[lab-measured] Dy3Ru4Al12: magnetic order = antiferromagnetic
[lab-measured] V7Se8 (NiAs derivative): magnetic order = antiferromagnetic
[lab-measured] IrMn3 (Pm-3m, L12 (AuCu3 type), triangular configuration): magnetic order = antiferromagnetic
[lab-measured] CeAl2 (cubic, complex order at low temperature): magnetic order = antiferromagnetic
[lab-measured] TbMnO3 (Pnma, orthorhombic perovskite, spiral): magnetic order = antiferromagnetic
[lab-measured] DyCo2Ge2 (I4/mmm, ThCr2Si2 type): magnetic order = antiferromagnetic
[lab-measured] K2Cr8O16: magnetic order = ferromagnetic
[lab-measured] NdTiO3 (perovskite, canted): magnetic order = antiferromagnetic
[lab-measured] Fe2O3 (haematite (α), bulk, weakly ferromagnetic at 295 K, 12 K): magnetic order = antiferromagnetic
[lab-measured] FeCoNi (fcc, arc melted, soft ferromagnet): magnetic order = ferromagnetic
[lab-measured] La2Cu2O5: magnetic order = antiferromagnetic
[lab-measured] TiFe0.6Co0.4: magnetic order = ferromagnetic